{"formula": "Fe0.746Mn0.254 (polycrystal, ε, relative to α-Fe at 298 K, for Fe, 298 K)", "source": "measured", "isomer shift [mm/s]": -0.13}
{"formula": "ICl (129I, relative to ZnTe source, for I)", "source": "measured", "isomer shift [mm/s]": 1.7}
{"formula": "Fe2TiO5 (powder, monoclinic, against iron metal, prepared at 750 °C for 120 h in chlorine, for Fe, 298 K)", "source": "measured", "isomer shift [mm/s]": 0.36}
{"formula": "(NH4)2FeCl5(H2O) (relative to Fe metal at room temperature, for Fe, 77 K)", "source": "measured", "isomer shift [mm/s]": 0.54}
{"formula": "Mg0.065Mn1.134Fe1.801O4 (powder, against Co57 in stainless steel source, for Fe)", "source": "measured", "isomer shift [mm/s]": 0.5}
{"formula": "Fe4(Fe(CN)6)3 (insoluble Prussian blue, low-spin Fe(II) site, relative to Fe metal, for Fe, 77 K)", "source": "measured", "isomer shift [mm/s]": -0.08}
{"formula": "EuZn2 (against Eu2O3, for Eu, 4.2 K)", "source": "measured", "isomer shift [mm/s]": -9.4}
{"formula": "CaFe3Si2O8(OH) (ilvaite, delocalised Fe2+-Fe3+ at A sites, relative to alpha-Fe, for Fe, 425 K)", "source": "measured", "isomer shift [mm/s]": 0.67}
{"formula": "NpBr3 (relative to NpAl2, for Np)", "source": "measured", "isomer shift [mm/s]": 36}
{"formula": "K3IrCl6 (193Ir 73 keV line, against 193Os/Os source, for Ir, 4.2 K)", "source": "measured", "isomer shift [mm/s]": -2.9}
{"formula": "Te (trigonal, dilute 129I probe from Te parent, relative to Na129I, for I)", "source": "measured", "isomer shift [mm/s]": 1.2}
{"formula": "(Y0.85Ca0.15)(SrBa)Cu2.49Fe0.01(BO3)0.50O5.50 (P4/mmm, polycrystal, vs metallic Fe at RT; species F, fivefold pyramidal Cu(2) site, for Fe, 298 K)", "source": "measured", "isomer shift [mm/s]": 0.28}
{"formula": "Ca4Al2Fe2O10 (powder, brownmillerite, relative to Fe foil; tetrahedral Fe3+, magnetic sextet, for Fe, 298 K)", "source": "measured", "isomer shift [mm/s]": 0.1}
{"formula": "SnTe (119Sn, against BaSnO3 at 77 K, for Sn)", "source": "measured", "isomer shift [mm/s]": 3.4}
{"formula": "CsEu(SO4)2(H2O)12 (powder, vs EuF3, for Eu, 298 K)", "source": "measured", "isomer shift [mm/s]": 0.1}
{"formula": "FeSi2 (β (orthorhombic), relative to α-Fe; second of two Fe sites, for Fe, 298 K)", "source": "measured", "isomer shift [mm/s]": 0.16}